Laboratory data

## SiC (F-43m, 3C, zero-pressure intercept of fit to pressure data)
Experimental results
zone-centre TO phonon: 796 cm⁻¹

## InP (ZnS structure)
Experimental results
zone-centre TO phonon: 307 cm⁻¹

## SrCl2 (Fm-3m, fluorite, 300 K)
Experimental results
zone-centre TO phonon: 138 cm⁻¹

## CdF2 (Fm-3m, fluorite, F1u mode)
Experimental results
zone-centre TO phonon: 204 cm⁻¹

## CsBr (Pm-3m, CsCl type)
Experimental results
zone-centre TO phonon: 74 cm⁻¹

## NaBr (Fm-3m, NaCl type)
Experimental results
zone-centre TO phonon: 137 cm⁻¹

## GaAs (zincblende)
Experimental results
zone-centre TO phonon: 269 cm⁻¹

## Al0.15Ga0.85N (film, A1, strained on GaN, along c)
Experimental results
zone-centre TO phonon: 542 cm⁻¹

## Ge (film, polycrystalline film on Si, approximate value)
Experimental results
zone-centre TO phonon: 300 cm⁻¹

## SiC (F-43m, film, zincblende)
Experimental results
zone-centre TO phonon: 797 cm⁻¹

## GaInP2 (disordered zincblende alloy, upper of two TO modes, random alloy, approximate)
Experimental results
zone-centre TO phonon: 372 cm⁻¹

## KI (Fm-3m, rock-salt, from assignment of second-order Raman spectra)
Experimental results
zone-centre TO phonon: 101 cm⁻¹

## RbCl (Fm-3m, film, NaCl structure, 90 K)
Experimental results
zone-centre TO phonon: 125 cm⁻¹

## CdS0.77Se0.23 (A1, lower of two modes, along c)
Experimental results
zone-centre TO phonon: 180 cm⁻¹

## Si (bulk reference value, Raman)
Experimental results
zone-centre TO phonon: 520 cm⁻¹

## AlN (P63mc, wurtzite, A1, low temperature)
Experimental results
zone-centre TO phonon: 614 cm⁻¹

## GaP (ZnS structure)
Experimental results
zone-centre TO phonon: 366 cm⁻¹

## C (Fd-3m, film, diamond, boron-doped microcrystalline film, approximate, 298 K)
Experimental results
zone-centre TO phonon: 1330 cm⁻¹

## Si (Fd-3m, diamond, substrate under MnSi film, 298 K)
Experimental results
zone-centre TO phonon: 520 cm⁻¹

## RbBr (Fm-3m, NaCl structure, 80 K)
Experimental results
zone-centre TO phonon: 94 cm⁻¹

## RbCl (Fm-3m, NaCl type)
Experimental results
zone-centre TO phonon: 119 cm⁻¹

## KF (Fm-3m, film, NaCl structure, 90 K)
Experimental results
zone-centre TO phonon: 200 cm⁻¹

## Ge (Fd-3m, TO and LO equal)
Experimental results
zone-centre TO phonon: 301 cm⁻¹

## AlN (P63mc, wurtzite, A1)
Experimental results
zone-centre TO phonon: 607 cm⁻¹

## AlN (wurtzite, E1, extrapolated to 0 K, 0 K)
Experimental results
zone-centre TO phonon: 672 cm⁻¹

## KBr (Fm-3m, NaCl type)
Experimental results
zone-centre TO phonon: 113 cm⁻¹

## RbF (low temperature)
Experimental results
zone-centre TO phonon: 163 cm⁻¹

## NaBr (table mostly at 300 K)
Experimental results
zone-centre TO phonon: 133 cm⁻¹

## KF (Fm-3m, NaCl structure, 300 K)
Experimental results
zone-centre TO phonon: 202 cm⁻¹